Laboratory data

Measurements on As (α (grey, rhombohedral), 298 K) yield a resistivity of 37 μΩ cm.